Q: What bulk modulus has been measured for MgO (Fm-3m, rock salt, adiabatic, from single-crystal elastic constants, 300 K)?
A: 162.8 GPa.

Q: What bulk modulus has been measured for KCl?
A: 17.36 GPa.

Q: What bulk modulus has been measured for UB2?
A: 216 GPa.

Q: What bulk modulus has been measured for Pu (measurement temperature between 1 and 300 K)?
A: 54 GPa.

Q: What bulk modulus has been measured for Cu?
A: 138.3 GPa.

Task: give the experimental result for Al (isothermal, 223 K).
Answer: bulk modulus 75.591 GPa

Q: What bulk modulus has been measured for (Mg1.54Li0.23Sc0.23)Si2O6 (Pbcn, protopyroxene Pbcn)?
A: 130 GPa.

Task: give the experimental result for MgO (Fm-3m, rock salt, isothermal, from single-crystal constants, 298 K).
Answer: bulk modulus 160.35 GPa